| compound | pressure derivative of the bulk modulus, measured |
|---|---|
| SrO (Fm-3m, halite, 298 K) | 4.4 |